Reported measurements

AlCl3 (sublimes) by measurement -> melting point 190 °C